According to lab measurements, Cu2Ga4Te7 (F-43m, sphalerite) has a density of 5.9 g/cm³.
In the laboratory, ZnWO4 (sanmartinite) shows a density of 7.9 g/cm³.
In the laboratory, Lu (hcp) shows a density of 9.8 g/cm³.
According to lab measurements, ZrBe13 (cubic, theoretical density) has a density of 2.7 g/cm³.
According to lab measurements, NaAl(AsO4)F (durangite, monoclinic, calculated from X-ray cell) has a density of 3.9 g/cm³.
According to lab measurements, Ni(NH3)6(ClO3)2 has a density of 1.5 g/cm³.
In the laboratory, CaBe0.75Ge1.25 (P6/mmm, AlB2 type) shows a density of 3.8 g/cm³.
In the laboratory, Cu5LuS4 (hexagonal) shows a density of 5.8 g/cm³.
In the laboratory, Ti5Si3 (P63/mcm, Mn5Si3 type) shows a density of 4.4 g/cm³.
According to lab measurements, Na3NbO4 (cubic) has a density of 3.8 g/cm³.
In the laboratory, HoN (cubic, theoretical (fully dense) density) shows a density of 10 g/cm³.
According to lab measurements, Ar (Fm-3m, fcc, at triple point) has a density of 1.6 g/cm³.
According to lab measurements, CsBr (cubic, 573 K) has a density of 4.2 g/cm³.
In the laboratory, CdTiO3 (orthorhombic, 298 K) shows a density of 6.5 g/cm³.
According to lab measurements, Ce2S3 (cubic) has a density of 5.2 g/cm³.
In the laboratory, YAlO3 (Pnma, GdFeO3 type) shows a density of 5.4 g/cm³.
In the laboratory, CaCuAlSi2O6(OH)3 (C2/m, papagoite, calculated from X-ray cell) shows a density of 3.2 g/cm³.
In the laboratory, AgI (miersite (α), 303 K) shows a density of 5.7 g/cm³.
In the laboratory, Na6Ca2Al6Si6O24(CO3)2 (cancrinite, natural gem specimen) shows a density of 2.4 g/cm³.
In the laboratory, MgTe (P63mc, wurtzite) shows a density of 3.9 g/cm³.
According to lab measurements, KAuBr4(H2O)2 has a density of 4.1 g/cm³.
According to lab measurements, CuAl2Pb(SO4)2(OH)6 (osarizawaite, calculated from X-ray cell) has a density of 4.1 g/cm³.
According to lab measurements, Tl (298 K) has a density of 12 g/cm³.
According to lab measurements, CaSO4(H2O)2 (gypsum) has a density of 2.3 g/cm³.